- V (body-centered cubic, 373 K): thermal conductivity (experimental) 30.8 W/(m K)
- ThO2 (sample density 9.11 g/cm3, 1000 K): thermal conductivity (experimental) 3.68 W/(m K)
- Os (hcp): thermal conductivity (experimental) 86.2 W/(m K)
- AlN (ceramic, 5 wt% Y2O3 sintering aid, annealed 50 h at 1800 C, 298 K): thermal conductivity (experimental) 224 W/(m K)
- VFeSb (F-43m, half-Heusler, 298 K): thermal conductivity (experimental) 13 W/(m K)
- Mn (77 K): thermal conductivity (experimental) 5.5 W/(m K)
- Pt (100 K): thermal conductivity (experimental) 85.6 W/(m K)
- Ti (573 K): thermal conductivity (experimental) 19 W/(m K)
- Be (298 K): thermal conductivity (experimental) 216 W/(m K)
- Si3N4 (ceramic, hot-pressed sintered body): thermal conductivity (experimental) 29 W/(m K)
- Gd3Ga5O12 (Nd-doped): thermal conductivity (experimental) 7.4 W/(m K)
- MgO (0% porosity, 373 K): thermal conductivity (experimental) 34.3 W/(m K)
- Nb (standard conditions): thermal conductivity (experimental) 54 W/(m K)
- FeSi2 (Cmce, polycrystal, β, Mn-doped, bulk or thin film, 298 K): thermal conductivity (experimental) 6 W/(m K)
- Al2O3 (99% alumina): thermal conductivity (experimental) 29 W/(m K)
- Al2O3 (density 3800 kg/m3, not fully dense): thermal conductivity (experimental) 29 W/(m K)
- Zn0.98Al0.02O (solid-state reaction sample, 1273 K): thermal conductivity (experimental) 5.4 W/(m K)
- Be (1200 K): thermal conductivity (experimental) 78.9 W/(m K)
- Ti (commercial purity): thermal conductivity (experimental) 21.9 W/(m K)
- Cu0.7Zn0.3 (brass, 70% Cu 30% Zn, 573.2 K): thermal conductivity (experimental) 146 W/(m K)
- SrF2 (400 K): thermal conductivity (experimental) 5.74 W/(m K)
- Bi2Te2.925Se0.075 (n-type, lattice part, in the basal plane, 298 K): thermal conductivity (experimental) 1.27 W/(m K)
- Au (high purity, 293 K): thermal conductivity (experimental) 320 W/(m K)
- Ni (99.94% pure, 83 K): thermal conductivity (experimental) 126 W/(m K)